Reported measurements

composition, source, unit cell
EuSb2S4 (orthorhombic), lab-measured, "a = 11.22 Å, b = 13.86 Å, c = 3.98 Å"
AgBr (cF8), lab-measured, a = 5.77 Å
"Nd2Fe14BH3.8 (P42/mnm, 298 K)", lab-measured, "a = 8.919 Å, c = 12.345 Å"
La0.987Ni5.026, lab-measured, "a = 5.016 Å, c = 3.987 Å"